Measurements on LiTaO3 (congruent composition) yield a melting point of 1650 °C.
Measurements on Na2S yield a melting point of 1169 °C.